Values from experiment

- GaN (in the basal plane, 300 K): electronic permittivity (experimental) 5.3